Q: What Young's modulus has been measured for V (bcc, from measured elastic constants, along [001])?
A: 151 GPa.

Task: give the experimental result for Ge10As40Se50 (amorphous).
Answer: Young's modulus 20.5 GPa

Task: give the experimental result for Al2O3 (density 3.9 g/cm3).
Answer: Young's modulus 365 GPa

Q: What Young's modulus has been measured for Au (polycrystal, pure, annealed)?
A: 77 GPa.

Task: give the experimental result for Sr (Fm-3m, fcc, annealed, 300 K).
Answer: Young's modulus 15.7 GPa

Task: give the experimental result for Yb0.35Co4Sb12 (polycrystal, skutterudite, hot-pressed).
Answer: Young's modulus 136.9 GPa

Task: give the experimental result for Y2O3.
Answer: Young's modulus 179 GPa

Q: What Young's modulus has been measured for Au (polycrystal, drawn rod)?
A: 79.63 GPa.

Q: What Young's modulus has been measured for TiZrVNbC4 (Fm-3m, rock-salt)?
A: 460.4 GPa.

Q: What Young's modulus has been measured for Ni (commercially pure)?
A: 214 GPa.

Task: give the experimental result for Mg (298 K).
Answer: Young's modulus 45.11 GPa

Task: give the experimental result for Er (P63/mmc, A3 (hcp)).
Answer: Young's modulus 73.26 GPa

Task: give the experimental result for Si3N4 (ceramic, indicative value).
Answer: Young's modulus 310 GPa

Q: What Young's modulus has been measured for Fe (α, along [111], 298 K)?
A: 278 GPa.

Task: give the experimental result for Zr0.97Y0.06O2.03 (ceramic, tetragonal, 3Y-TZP, 3 mol% yttria).
Answer: Young's modulus 220 GPa

Task: give the experimental result for Al2O3 (film, crystalline film, approximate literature value).
Answer: Young's modulus 400 GPa

Q: What Young's modulus has been measured for Ti0.9056In0.0944 (P63/mmc, polycrystal, alpha, 20 wt% In)?
A: 124.43 GPa.

Q: What Young's modulus has been measured for Si (whisker)?
A: 160 GPa.

Task: give the experimental result for SrO (Hill average of single-crystal elastic constants, 160 K).
Answer: Young's modulus 151.2 GPa

Task: give the experimental result for Be (fibre, tensile modulus).
Answer: Young's modulus 303 GPa

Task: give the experimental result for GaAs (F-43m, zincblende, along [100]).
Answer: Young's modulus 86 GPa

Q: What Young's modulus has been measured for NiSi (film, average in polycrystalline thin film)?
A: 132 GPa.

Task: give the experimental result for VSi2 (hP9).
Answer: Young's modulus 331 GPa

Task: give the experimental result for SiC (ceramic, α (mainly 6H), 99.3% dense, sintered with 3700 ppm B, minor graphite).
Answer: Young's modulus 410 GPa